[lab-measured] Al6Si2O13 (mullite): melting point = 2080 K
[lab-measured] CdSnAs2 (I-42d, chalcopyrite): melting point = 880 K
[lab-measured] AlN (P63mc, wurtzite): melting point = 3070 K
[lab-measured] Tl2S (hexagonal): melting point = 730 K
[lab-measured] Ta2N: melting point = 3230 K
[lab-measured] UO2: melting point = 3080 K
[lab-measured] Y2Si2O7 (approximate): melting point = 2050 K
[lab-measured] Na2W2O7 (orthorhombic): melting point = 1020 K
[lab-measured] NaCN: melting point = 835 K
[lab-measured] CaH2 (β): melting point = 1270 K
[lab-measured] SnO2 (P42/mnm, rutile): melting point = 2170 K
[lab-measured] O3 (solid): melting point = 80 K
[lab-measured] ZnO (P63mc, wurtzite): melting point = 2250 K
[lab-measured] Cs2MoO4 (powder, hexagonal): melting point = 1230 K
[lab-measured] H2SO4 (approximate): melting point = 283 K
[lab-measured] H2 (solid, equilibrium hydrogen): melting point = 14 K